Laboratory data

Experiment gives Ge (film, at 600 nm, evaporated) a refractive index of 4.5.